Experimental results

[lab-measured] PbCO3 (298 K): formation enthalpy = -168 kcal/mol
[lab-measured] SnS: formation enthalpy = -23 kcal/mol
[lab-measured] Sr(CN)2(H2O)4 (298 K): formation enthalpy = -335.2 kcal/mol
[lab-measured] Fe2SiO4 (298 K): formation enthalpy = -345.7 kcal/mol
[lab-measured] Na2SiO3 (298 K): formation enthalpy = -360.4 kcal/mol
[lab-measured] C8K (298 K): formation enthalpy = -7.8 kcal/mol
[lab-measured] Cr2N (298 K): formation enthalpy = -23.4 kcal/mol
[lab-measured] SeCl4 (298 K): formation enthalpy = -45 kcal/mol